Experimental results

KAl3Si3O10(OH)2 (muscovite, mean of inner K-O distances, for K-O, 923 K) was studied experimentally, and its bond length equals 2.93 Å.

As measured, Cs2PbNb6Cl18 (mean, inner Cl ligand, for Nb-Cl) is found to have a bond length of 2.46 Å.

As measured, KBr (for K-Br) is found to have a bond length of 3.285 Å.

As measured, Ba2FeMoO6 (I4/mmm, tetragonal double perovskite, equatorial O2, x4, for Mo-O, 290 K) is found to have a bond length of 1.965 Å.